## Mn2TiO4 (cubic)
Experimental results
density: 4.49 g/cm³

## Al2Si2O5(OH)4 (P1, kaolinite)
Experimental results
density: 2.63 g/cm³